Values from experiment

Experiments find that SiO2 (amorphous, at 486.13 nm, vitreous silica, 298 K) has a refractive index of 1.4631. Experiment gives Mg6Fe2(CO3)(OH)16(H2O)4 (R-3m, at 589 nm, pyroaurite-3R, in the basal plane) a refractive index of 1.564. Experiment gives C (Fd-3m, at 660 nm, diamond) a refractive index of 2.42. Experiment gives Mn2O3 (Ia-3, at 589 nm, bixbyite) a refractive index of 2.45. Experiment gives KGd(SO4)2(H2O) (P21/c, at 591 nm, least principal value, 298 K) a refractive index of 1.552. Experiment gives H2KFe(PO4)2 (at 589 nm, least principal value) a refractive index of 1.631. Experiment gives Ba2NaNb5O15 (at 1064 nm, least principal value, 293 K) a refractive index of 2.17. Experiment gives KI (at 589 nm, cubic) a refractive index of 1.667. Experiments find that UO2Mo2O7(H2O)3 (at 589 nm, iriginite, greatest principal value) has a refractive index of 1.93. Experiment gives Ba2NaNb5O15 (at 1014 nm, least principal value) a refractive index of 2.175. Experiments find that EuF3 (at 589 nm) has a refractive index of 1.59. Experiment gives CdS (P63mc, at 1400 nm, wurtzite, along c, 300 K) a refractive index of 2.32. Experiment gives ZnS (film, at 2500 nm, indicative, varies with preparation) a refractive index of 2.2. Experiment gives Ba(BO2)2 (R3c, at 589.3 nm, β, in the basal plane) a refractive index of 1.67. Experiments find that Ag (at 620 nm) has a refractive index of 0.131. Experiments find that K2Cu(SO4)2(H2O)6 (at 589 nm, cyanochroite, greatest principal value) has a refractive index of 1.502. Experiments find that Y3Al5O12 (garnet, 298 K) has a refractive index of 1.82. Experiment gives ZnSe (at 550 nm) a refractive index of 2.67. Experiment gives CaSO4(H2O)0.5 (at 589 nm, bassanite, least principal value) a refractive index of 1.559. Experiment gives SiO2 (amorphous, film, approximate) a refractive index of 1.45. Experiment gives Fe2(SO4)3(H2O)9 (at 589 nm, coquimbite, along c) a refractive index of 1.5547. Experiments find that CaSi5Al2O14(H2O)4 (at 589 nm, epistilbite, middle principal value) has a refractive index of 1.515. Experiment gives KF (Fm-3m, rocksalt) a refractive index of 1.36. Experiment gives Na12Mg7(SO4)13(H2O)15 (R-3, at 589 nm, loeweite, in the basal plane) a refractive index of 1.49. Experiments find that NaCl (rounded value) has a refractive index of 1.5. Experiments find that NaI (at 660 nm) has a refractive index of 1.76. Experiments find that LiF (at 500 nm) has a refractive index of 1.39. Experiments find that LiNbO3 (at 633 nm, trigonal, 5 mol% MgO-doped, in the basal plane) has a refractive index of 2.2792. Experiment gives CaNi(CN)4(H2O)5 (at 578 nm, orthorhombic, least principal value) a refractive index of 1.5405. Experiments find that SrTiO3 has a refractive index of 2.38. Experiment gives CsI (at 589 nm, stable at room temperature) a refractive index of 1.787. Experiments find that Pb2(SO4)O (at 589 nm, lanarkite, monoclinic, mineral data, middle principal value) has a refractive index of 2.007.